Values from experiment

| compound | refractive index, experimental |
|---|---|
| AgCl (Fm-3m, at 656 nm, cerargyrite) | 2.047 |
| AgI (film, mid-infrared coating material) | 2.1 |
| MgSiO3 (at 589 nm, enstatite, least principal value) | 1.659 |
| Mg5(CO3)4(OH)2(H2O)4 (P21/c, at 589 nm, hydromagnesite, middle principal value) | 1.53 |
| LiYF4 (I41/a, at 1060 nm, scheelite, Nd-doped, along c) | 1.4704 |
| Al2Si2O5(OH)4 (at 589 nm, kaolinite, greatest principal value) | 1.567 |
| LiAlSi2O6 (at 589 nm, spodumene, single value for birefringent crystal) | 1.66 |
| Al2O3 (R-3c, corundum, average refractive index) | 1.76 |
| TiO2 (I41/amd, at 589 nm, anatase (octahedrite), along c, 298 K) | 2.493 |
| LiF (at 125 nm) | 1.6 |
| AsS (P21/c, realgar, least principal value) | 2.46 |
| CdTe (zincblende, 300 K) | 2.8 |
| Zn2(AsO4)(OH) (Pnnm, at 589 nm, adamite, natural, Laurium, least principal value) | 1.708 |
| Ca2Mn(AsO4)2(H2O)2 (at 589 nm, brandtite, greatest principal value) | 1.729 |
| ZrO2 (film, at 633 nm) | 1.92 |
| BaF2 | 1.45 |
| KAlSiO4 (at 589 nm, kalsilite, hexagonal, in the basal plane) | 1.542 |
| Ge (amorphous, long-wavelength limit) | 4 |
| Gd2O3 | 1.96 |
| MgF2 (at 1000 nm, wavelength approximate) | 1.39 |
| InP (at 1000 nm) | 3.29 |
| NaAl(SO4)2(H2O)11 (at 589 nm, mendozite, least principal value) | 1.449 |
| KHCO3 (at 589 nm, middle principal value, 298 K) | 1.482 |
| SrLa4(SiO4)3O (P63/m, Nd-doped laser crystal, along c) | 1.764 |
| TiO2 (P42/mnm, rutile, mean index, visible light) | 2.76 |
| NaCa2B9O14(OH)4(H2O)2 (P21/c, at 589 nm, studenitsite, middle principal value) | 1.538 |
| TlCl (at 750 nm) | 2.2 |
| SiO2 (at 589.3 nm, quartz, relative to air, along c, 298 K) | 1.5535 |
| CaMgSi2O6 (C2/c, at 589 nm, diopside, middle principal value) | 1.687 |
| MgAl2O4 (at 589 nm, spinel) | 1.74 |
| CaAl2Si3O10(H2O)3 (at 589 nm, scolecite, natural crystal, Brazil, middle principal value) | 1.518 |
| Al2O3 (R-3c, at 400 nm, sapphire, in the basal plane) | 1.79 |